## GaAs (acceptor, one of two levels, for Fe)
Experimental results
defect level above the valence band: 0.37 eV

## Si (metastable defect, for interstitial Fe-substitutional In pair)
Experimental results
defect level above the valence band: 0.15 eV